[experimental] Se (α (monoclinic), 298 K): heat capacity = 27.2 J/(mol K)
[experimental] HgI2 (red, 323 K): heat capacity = 78.6 J/(mol K)
[experimental] KBr (298 K): heat capacity = 53.6 J/(mol K)
[experimental] BiB3O6 (323 K): heat capacity = 169 J/(mol K)
[experimental] Sb2S3: heat capacity = 119.5 J/(mol K)
[experimental] CdCl2 (298 K): heat capacity = 76.55 J/(mol K)
[experimental] Na2CO3(H2O)10 (solid): heat capacity = 511 J/(mol K)
[experimental] Se (red, 293 K): heat capacity = 26.1 J/(mol K)
[experimental] Pd (298 K): heat capacity = 25.94 J/(mol K)
[experimental] Co (293 K): heat capacity = 26.4 J/(mol K)
[experimental] NbC0.81 (disordered carbon vacancies, smoothed, 298.16 K): heat capacity = 33.24 J/(mol K)
[experimental] Na0.81K0.19AlSi1.81O5.62(H2O)2.18 (merlinoite, 298.15 K): heat capacity = 301.5 J/(mol K)
[experimental] Be2C (298 K): heat capacity = 43.3 J/(mol K)
[experimental] HfSi2 (298.15 K): heat capacity = 66.53 J/(mol K)
[experimental] FeCl3 (R-3, 298 K): heat capacity = 96.6 J/(mol K)
[experimental] Sr (Fm-3m, fcc, 293 K): heat capacity = 27.303 J/(mol K)